Measured properties

composition & method & unit cell \\
\hline
Cr3C2 (D5_10) & experiment & a = 2.827 Å, b = 5.53 Å, c = 11.48 Å \\
GaAs0.2Sb0.8 (homogeneously melted and annealed) & experiment & a = 6.01 Å \\
MnS (F-43m, B3) & experiment & a = 5.59 Å \\
Cr0.57Mn0.43 (Im-3m, bcc A2) & experiment & a = 2.89 Å \\
C12HF2 (second-stage graphite bifluoride) & experiment & c = 19.47 Å \\
(BN)0.05(C2)0.95 (film, hexagonal, epilayer on h-BN/sapphire, strained) & experiment & c = 6.73 Å \\
Pr2Fe23B3 (I-43d, 298 K) & experiment & a = 14.18 Å \\
CsPrSiS4 (orthorhombic) & experiment & a = 6.437 Å, b = 6.726 Å, c = 17.79 Å \\
SrO & experiment & a = 5.156 Å \\
Ti (P63/mmc, α (hcp)) & experiment & a = 2.95 Å, c = 4.681 Å \\
PrBr3 (P63/m, hexagonal) & experiment & a = 7.92 Å, c = 4.38 Å \\
DyTiO3 (powder, orthorhombic, Pbnm, 298 K) & experiment & a = 5.355 Å, b = 5.681 Å, c = 7.655 Å \\
(NH4)3W2Cl9 (K7_1) & experiment & a = 7.17 Å, c = 16.19 Å \\
Tl1.7Ca0.9Ba2Cu2.3O8.1 (Tl2122, body-centered tetragonal) & experiment & a = 3.857 Å, c = 29.39 Å \\
USi2 (P6/mmm, AlB2 type) & experiment & a = 4.028 Å, c = 3.852 Å \\
Co2Gd (powder, 295 K) & experiment & a = 7.256 Å \\